| compound | unit cell, experimental |
|---|---|
| SmN (powder, in multiphase product, ammonia at 450 C) | a = 5.051 Å |